formula & method & resistivity [μΩ cm] \\
\hline
Pt0.3110Ni0.6890 (polycrystal, annealed) & experiment & 37.4 \\
W (273 K) & experiment & 4.89 \\